Measured properties

According to lab measurements, Rb2ZnSn2S6 (monoclinic, 183 K) has a unit cell of a = 6.873 Å, b = 13.456 Å, c = 7.285 Å. According to lab measurements, Co2Cr0.6Fe0.4Al has a unit cell of a = 5.737 Å. In the laboratory, Nd (α, hP4, 298 K) shows a unit cell of a = 3.658 Å, c = 11.797 Å. According to lab measurements, Pr2Fe17 (powder, 298 K) has a unit cell of c = 12.46 Å. According to lab measurements, WF6 (orthorhombic, 253 K) has a unit cell of a = 9.68 Å, b = 8.81 Å, c = 5.09 Å. According to lab measurements, MnSiO3 (rhodonite, natural mineral, some Ca substituting for Mn) has a unit cell of a = 7.68 Å, b = 11.82 Å, c = 6.71 Å. According to lab measurements, NiSi (MnP type) has a unit cell of c = 5.659 Å. In the laboratory, La2S3 (α) shows a unit cell of a = 7.587 Å. In the laboratory, GaAs (gallium-rich, undoped, not facet-grown, 298 K) shows a unit cell of a = 5.654 Å. According to lab measurements, Er3O(OH)5Cl2 (Y3O(OH)5Cl2 type) has a unit cell of a = 13.25 Å, b = 3.75 Å, c = 8.28 Å. In the laboratory, Cd3Cr2Ge3O12 (Ia-3d, garnet) shows a unit cell of a = 12.2 Å. According to lab measurements, NbI5 (monoclinic) has a unit cell of a = 10.58 Å, b = 6.58 Å, c = 13.88 Å. According to lab measurements, GdNi4B (P6/mmm, 298 K) has a unit cell of a = 4.98 Å. According to lab measurements, Mn2O3 (Ia-3, bixbyite) has a unit cell of a = 9.4 Å. In the laboratory, Cu2HgSiS4 (orthorhombic) shows a unit cell of a = 7.592 Å, b = 6.484 Å, c = 6.269 Å. According to lab measurements, USi (orthorhombic) has a unit cell of a = 5.66 Å, b = 7.66 Å, c = 3.91 Å. In the laboratory, GdTe3 (NdTe3 type) shows a unit cell of a = 4.326 Å, b = 25.58 Å, c = 4.326 Å. In the laboratory, (IO)2SeO4 shows a unit cell of a = 15.45 Å, b = 4.78 Å, c = 8.12 Å. According to lab measurements, K2GeF6 has a unit cell of c = 9.27 Å. According to lab measurements, K2PtCl3F3 (powder, orthorhombic) has a unit cell of a = 7.58 Å, b = 9.7 Å, c = 7.8 Å. According to lab measurements, ZrZn2 (cubic) has a unit cell of a = 7.41 Å. In the laboratory, EuCl3(H2O)6 (298 K) shows a unit cell of b = 6.53 Å. According to lab measurements, BaTiO3 (powder, tetragonal, unmilled) has a unit cell of a = 3.988 Å, c = 4.038 Å. According to lab measurements, AlN (P63mc, film, wurtzite, on SiC) has a unit cell of a = 3.11 Å.